With a band gap of approximately 2.58 eV, BaCdGeS4 is a semiconductor. Li2CdSnS4 is a wide-gap material. Its band gap is 3.26 eV.